composition & method & ferroelectric Curie temperature [°C] \\
\hline
BaTiO3 (ceramic, 0.1 wt% Er additive) & experiment & 128 \\
Ba0.85Ca0.15Zr0.1Ti0.9O3 (ceramic) & experiment & 93 \\
Ba0.936Ca0.064Ti0.904Sn0.096O3 (ceramic, rhombohedral-orthorhombic-tetragonal phase boundary) & experiment & 62 \\
Na0.9Ba0.1Nb0.9Ti0.1O3 (ceramic) & experiment & 235 \\
CaBi4Ti4O12 (ceramic, Aurivillius) & experiment & 800 \\
Bi4Ti3O12 (Aurivillius-type, approximate) & experiment & 675 \\
BaTiO3 (ceramic, 0.05 wt% Yb additive) & experiment & 128 \\
Ba0.92Ca0.08TiO3 (ceramic, 95 wt% BaTiO3, 5 wt% CaTiO3) & experiment & 115 \\
Pb(Sc0.5Nb0.5)O3 (from permittivity maximum) & experiment & 90 \\
Ba0.9Bi0.05Na0.05TiO3 (ceramic, tetragonal perovskite) & experiment & 200 \\
CaBi2Ta2O9 (ceramic, bismuth layer-structured, m=2) & experiment & 923 \\
Ba0.92Ca0.08TiO3 (ceramic) & experiment & 120 \\
BaTiO3 (cubic-tetragonal transition) & experiment & 120 \\
BaTiO3 (perovskite, cubic to tetragonal transition) & experiment & 135 \\
Bi0.4Pb0.6Ga0.16Fe0.24Ti0.6O3 (ceramic) & experiment & 572 \\
KNO3 (upper limit of ferroelectric R3m phase) & experiment & 124 \\
BiFeO3 (ceramic, rhombohedral perovskite, approximate) & experiment & 850 \\
La2Ti2O7 (ceramic, perovskite layer, textured) & experiment & 1461 \\
Ba0.4Sr0.6Nb2O6 (tungsten bronze) & experiment & 75 \\
BaTiO3 (tetragonal, tetragonal to cubic, approximate) & experiment & 120 \\
LaBGeO5 (approximate value) & experiment & 530 \\
BaTiO3 (perovskite, mean literature value, varies with sample quality) & experiment & 128 \\
BaTiO3 (ceramic) & experiment & 128 \\
Pb(Zn0.3333Nb0.6667)0.955Ti0.045O3 & experiment & 140 \\